Measured properties

Q: What hole mobility has been measured for CdTe (F-43m, zincblende, low carrier density, Hall, 300 K)?
A: 100 cm²/(V s).

Task: give the experimental result for ZnSiAs2 (I-42d, 2.6e+16 carriers per cm³, p-type, excess As, Hall, 298 K).
Answer: hole mobility 73 cm²/(V s)